Task: give the experimental result for Ti5O9 (triclinic, 298 K).
Answer: unit cell a = 5.569 Å

Q: What unit cell has been measured for Ag2Te (α, monoclinic)?
A: a = 8.18 Å, b = 4.48 Å, c = 8.09 Å.